Values from experiment

Measurements on CuSO4 yield a heat capacity of 26.5 cal/(mol K).
By experiment, one obtains for HgI2 (α, constant value from heat-content data, 298 to 403 K) a heat capacity of 18.5 cal/(mol K).
By experiment, one obtains for Y2(SO4)3 (298 K) a heat capacity of 63.4 cal/(mol K).
By experiment, one obtains for C (P63/mmc, graphite, 298.15 K) a heat capacity of 2.06 cal/(mol K).
By experiment, one obtains for SnO2 (298 K) a heat capacity of 12.6 cal/(mol K).
Measurements on GeSe2 (298 K) yield a heat capacity of 17.007 cal/(mol K).
Measurements on Yb (α (fcc), 298 K) yield a heat capacity of 6.14 cal/(mol K).
By experiment, one obtains for As (R-3m, gray, 298 K) a heat capacity of 5.97 cal/(mol K).
By experiment, one obtains for Pr (298.15 K) a heat capacity of 6.56 cal/(mol K).
Measurements on Ni (under 0.03% impurities, 300 K) yield a heat capacity of 6.34 cal/(mol K).
Measurements on Fe5Si3 (293 K) yield a heat capacity of 47.7 cal/(mol K).
Measurements on AuSb2 (298 K) yield a heat capacity of 18.5 cal/(mol K).
By experiment, one obtains for Al2O3(H2O) (diaspore, 298 K) a heat capacity of 25.22 cal/(mol K).
By experiment, one obtains for In (273 to 291 K) a heat capacity of 6.5 cal/(mol K).
Measurements on KCoF3 (298.15 K) yield a heat capacity of 28.84 cal/(mol K).
Measurements on LiH (298 K) yield a heat capacity of 6.689 cal/(mol K).